{"formula": "YNi2Al3 (HoNi2.6Ga2.4 type)", "source": "experimental", "unit cell": "a = 9.02 Å, c = 4.07 Å"}
{"formula": "Mo (bcc, 298 K)", "source": "experimental", "unit cell": "a = 3.14 Å"}
{"formula": "Al0.2Si1.8N1.8O1.2 (O-SiAlON, orthorhombic)", "source": "experimental", "unit cell": "c = 4.861 Å"}
{"formula": "TiCo (cubic)", "source": "experimental", "unit cell": "a = 2.994 Å"}
{"formula": "RbCN (Fm-3m, rock salt)", "source": "experimental", "unit cell": "a = 6.83 Å"}
{"formula": "YBa2Cu3O7 (Y123, oxygen content 7-δ)", "source": "experimental", "unit cell": "a = 3.818 Å, b = 3.884 Å, c = 11.683 Å"}
{"formula": "RhPb2 (I4/mcm, CuAl2 type)", "source": "experimental", "unit cell": "c = 5.831 Å"}
{"formula": "(S3N2NH2)2SnCl6", "source": "experimental", "unit cell": "a = 9.882 Å, b = 12.873 Å, c = 6.907 Å"}
{"formula": "MnO(OH) (groutite)", "source": "experimental", "unit cell": "a = 4.56 Å, b = 10.7 Å, c = 2.87 Å"}
{"formula": "Co2Al5 (P63/mmc, D8_11)", "source": "experimental", "unit cell": "a = 7.656 Å, c = 7.593 Å"}
{"formula": "Zn3N2 (Ia-3, D5_3 (bixbyite type))", "source": "experimental", "unit cell": "a = 9.76 Å"}
{"formula": "Ca10(PO4)6CO3 (A-type carbonated apatite, monoclinic, monoclinic cell, b = 2a, gamma = 120.36 deg)", "source": "experimental", "unit cell": "a = 9.557 Å, c = 6.87 Å"}
{"formula": "Cu6SnMoS8 (hemusite)", "source": "experimental", "unit cell": "a = 10.82 Å"}
{"formula": "La1.5Ca0.5Co0.97Cr0.03O4 (powder, nominal composition, excess oxygen, 10 K)", "source": "experimental", "unit cell": "c = 12.373 Å"}
{"formula": "Mn4Si (octagonal quasicrystal, period along eightfold axis)", "source": "experimental", "unit cell": "c = 6.2 Å"}
{"formula": "TiN (film, from (200) reflection, sputtered at -60 V bias, strained film)", "source": "experimental", "unit cell": "a = 4.251 Å"}
{"formula": "Ti2GaN (hexagonal)", "source": "experimental", "unit cell": "a = 3.003 Å"}
{"formula": "KAlSi3O8 (microcline)", "source": "experimental", "unit cell": "a = 8.574 Å, b = 12.981 Å, c = 7.222 Å"}
{"formula": "Cu2FeGeTe4 (monoclinic)", "source": "experimental", "unit cell": "a = 10.313 Å, b = 4.035 Å, c = 7.434 Å"}
{"formula": "Co (hexagonal)", "source": "experimental", "unit cell": "a = 2.503 Å, c = 4.061 Å"}
{"formula": "InBO3 (R-3c, calcite type (NaNO3 structure), hexagonal cell)", "source": "experimental", "unit cell": "c = 15.45 Å"}
{"formula": "Tb3MnB7 (298 K)", "source": "experimental", "unit cell": "a = 3.442 Å, b = 15.818 Å, c = 9.357 Å"}
{"formula": "MgTi2O5 (karrooite)", "source": "experimental", "unit cell": "a = 3.744 Å, b = 9.736 Å, c = 9.987 Å"}
{"formula": "Pb4(OH)4Pb(S2O3)3 (hexathioplumbite, hexagonal)", "source": "experimental", "unit cell": "a = 10.721 Å, c = 8.654 Å"}